Values from experiment

composition	unit cell (experimental)
Te(OH)6(Tl3P3O9)2 (P63/m)	a = 11.168 Å, c = 11.733 Å
Ba3ZnTa2O9 (ceramic, perovskite, hexagonal cell, sintered 1550 C, 2 h)	a = 5.787 Å, c = 7.088 Å
CoS (NiAs type)	a = 3.38 Å
Zn2SnO4 (Fd-3m, spinel)	a = 8.667 Å
Pd3Tl (L6_0 type)	a = 4.12 Å, c = 3.84 Å
KBr (Fm-3m, rock salt)	a = 6.597 Å
NdRhO3 (orthorhombic)	a = 5.378 Å, b = 5.755 Å, c = 7.774 Å
NaAl11O17 (P63/mmc, β alumina, nonstoichiometric, 29% excess soda)	a = 5.594 Å, c = 22.53 Å
La (Fm-3m, β, fcc, above 310 C)	a = 5.303 Å
SeTi (hP4)	a = 3.57 Å
GaP (F-43m, zincblende, 900 K)	a = 5.47 Å
BaSO4 (orthorhombic)	a = 8.87 Å, b = 5.453 Å, c = 7.151 Å
Ho2(W0.6667V1.3333)O7 (Fd-3m, cubic)	a = 10.165 Å
Hg(CN)2(HgO)	a = 18.901 Å, b = 3.9 Å, c = 7.078 Å
PbTb3Nb6Cl15O6 (powder, cubic)	a = 13.968 Å
KN3 (I4/mcm, tetragonal, 298 K)	a = 6.09 Å, c = 7.056 Å